Measured properties

| compound | unit cell, lab-measured |
|---|---|
| Rb2SbCl6 (Fm-3m, K2PtCl6 type) | a = 10.18 Å |
| MoSe2 | a = 3.29 Å, c = 12.93 Å |
| Ru2Si (δ-Ni2Si type) | a = 5.28 Å, b = 4 Å, c = 7.42 Å |
| K2Te (cubic) | a = 8.17 Å |